Reported measurements

Experiments find that BN (F-43m, zincblende) has a Young's modulus of 900 GPa.